| composition | volume thermal expansion coefficient [10⁻⁶/K], experimental |
|---|---|
| SrZrO3 (perovskite, 1123 to 1443 K) | 37.5 |
| SnO2 | 10 |
| Lu (P63/mmc, hcp, 297 K) | 29.6 |
| (Mg0.4Fe0.6)2SiO4 (Fd-3m, spinel, in vacuum, from Grüneisen-theory fit to measured volumes, 759 K) | 25.8 |
| Fe3Al2Si3O12 (Ia-3d, almandine, from equation of state, 298 K) | 19.74 |
| Mg1.8Fe0.2SiO4 (Pnma, olivine, 1500 K) | 40.7 |
| Gd2Fe14B (paramagnetic, above Curie temperature) | 39.9 |
| Pr (P63/mmc, α, double close-packed hexagonal, 297 K) | 20.2 |
| RbCl (Fm-3m, rock salt, 298 K) | 106.2 |
| Na0.99Ca0.01Al1.01Si2.99O8 (plagioclase) | 19 |
| H2O (ice, 263 K) | 155 |
| MgO (Fm-3m, periclase, 77 to 1315 K) | 35.7 |
| TiO2 (P42/mnm, rutile, 298 K) | 23.7 |
| MgAl2O4 (Fd-3m, disordered spinel, 993 to 1933 K) | 29.4 |
| Bi2Te3 (solid, mean from room temperature to melting point) | 42 |
| SiO2 (quartz, 273 to 373 K) | 38.4 |
| NaClO3 (cubic, 298 K) | 132.9 |
| KNO2 (78 to 195 K) | 140 |
| NaAlSi2O6 (C2/c, jadeite, 297 to 1073 K) | 24.7 |
| Au (240 K) | 41.2 |
| CsCl (Pm-3m, CsCl type, 298 K) | 136 |
| S (rhombic, 78 to 291 K) | 164 |
| ReO3 (cubic, 293 K) | 5.1 |
| Te (trigonal, 298 K) | 52.8 |
| Zr (P63/mmc, α, hcp (A3), Hf content below 0.01%, 293 K) | 17.68 |
| CaCO3 (R-3c, calcite) | 18 |
| (Mg0.4Fe0.6)2SiO4 (Fd-3m, spinel, in vacuum, from Grüneisen-theory fit to measured volumes, 294 K) | 18.2 |
| Al2O3 (α, 973 K) | 24 |
| Mg2SiO4 (forsterite, 300 K) | 30.6 |
| AlPO4 (α-quartz type, 298 K) | 41.5 |
| I (orthorhombic, 298 K) | 250 |
| Sn (323 K) | 69 |